Values from experiment

formula	density (measured) [g/cm³]
ZnSe (F-43m, zincblende)	5.27